Experimental results

Na2CO3(H2O)7 (rhombic pseudohexagonal, incongruent) | measured | melting point 35.37 °C
Sb (gray, hexagonal) | measured | melting point 630.63 °C